In the laboratory, Mg2(UO2)(CO3)3(H2O)18 (bayleyite) shows a unit cell of a = 26.65 Å, b = 15.31 Å, c = 6.53 Å.

According to lab measurements, SiO2 (coesite, B-doped, about 75 ppmw B, 298 K) has a unit cell of a = 7.133 Å, b = 12.389 Å, c = 7.183 Å.

According to lab measurements, Ca(VO)2(PO4)2 has a unit cell of a = 11.795 Å, b = 15.784 Å, c = 7.19 Å.

According to lab measurements, Ca3Mg0.06Al0.11Si0.89O5 (M3, supercell, Z = 36) has a unit cell of a = 33.08 Å, b = 7.07 Å, c = 18.56 Å.

In the laboratory, CoTe2 (marcasite type, at 250 C, 523 K) shows a unit cell of a = 3.88 Å, b = 5.3 Å, c = 6.3 Å.

In the laboratory, CoSb3 (skutterudite, 298 K) shows a unit cell of a = 9.034 Å.

According to lab measurements, PbAl12O19 (P63/mmc, powder, magnetoplumbite) has a unit cell of a = 5.573 Å, c = 22.041 Å.

In the laboratory, MnO (face-centred cubic) shows a unit cell of a = 4.435 Å.

According to lab measurements, SbNbO4 (α-Sb2O4 type (orthorhombic)) has a unit cell of a = 5.561 Å, b = 4.939 Å, c = 11.81 Å.

According to lab measurements, Ba5KNb5O18 (R-3m, 18R) has a unit cell of a = 5.784 Å, c = 42.532 Å.

In the laboratory, Ca2.7Mg0.3(PO4)2 (β-TCP, Mg content approximate, about 10% of cations) shows a unit cell of c = 37.07 Å.

According to lab measurements, LaF3 (P-3c1, tysonite type) has a unit cell of a = 7.185 Å.

In the laboratory, K2Cu3(SO4)3O (fedotovite) shows a unit cell of a = 19.06 Å, b = 9.47 Å, c = 14.18 Å.

According to lab measurements, BaAg0.3Al3.7 (I4/mmm, CaZn2Al2 type) has a unit cell of a = 4.528 Å, c = 11.453 Å.

In the laboratory, Cd0.175Mn0.825S (Fm-3m, NaCl type, phase-boundary composition at 1000 C) shows a unit cell of a = 5.26 Å.

In the laboratory, (UO2)8O2(OH)12(H2O)12 (schoepite) shows a unit cell of a = 14.337 Å, b = 16.813 Å, c = 14.731 Å.

According to lab measurements, Ni0.3NbS2 (hexagonal NbS2 subcell, intercalated) has a unit cell of a = 3.28 Å.

According to lab measurements, TiCl3 (α, 298 K) has a unit cell of a = 6.157 Å.

In the laboratory, (NH4)3FeF6 shows a unit cell of a = 9.12 Å.

According to lab measurements, FeO(OH) (α (goethite), 298 K) has a unit cell of a = 4.596 Å, b = 9.957 Å, c = 3.021 Å.

According to lab measurements, LiH (cF8) has a unit cell of a = 4.09 Å.

According to lab measurements, TaI5 (orthorhombic) has a unit cell of a = 6.65 Å, b = 13.95 Å, c = 20.1 Å.

According to lab measurements, AmAs has a unit cell of a = 5.876 Å.

According to lab measurements, Pd2Si (P-62m, Fe2P type (C22), Pd-rich limit) has a unit cell of c = 3.433 Å.